Reported measurements

By experiment, one obtains for Na3Sb (P63/mmc, hexagonal) a melting point of 856 °C. By experiment, one obtains for Nd1.25Ba1.75Cu3O7 (incongruent (peritectic), DTA peak, in 0.1% O2 + Ar, oxygen content 7-delta) a melting point of 1047 °C.